Measured properties

## La (α, 298 K)
Experimental results
Poisson's ratio: 0.28

## Mo (298 K)
Experimental results
Poisson's ratio: 0.33

## NiAl (Pm-3m, CsCl type (B2))
Experimental results
Poisson's ratio: 0.31

## AlPO4 (α-quartz type, Hill average from single-crystal constants, 298 K)
Experimental results
Poisson's ratio: 0.09

## Ta (Im-3m, bcc)
Experimental results
Poisson's ratio: 0.351

## Cu (polycrystal, 99.997% Cu, cold-drawn rod)
Experimental results
Poisson's ratio: 0.364

## W (package metallization)
Experimental results
Poisson's ratio: 0.28

## Sn (interpolated between 288 and 318 K, 300 K)
Experimental results
Poisson's ratio: 0.368

## B4C
Experimental results
Poisson's ratio: 0.18

## Cu (soft, 293 K)
Experimental results
Poisson's ratio: 0.35

## BaSO4 (barite, isotropic polycrystal average)
Experimental results
Poisson's ratio: 0.33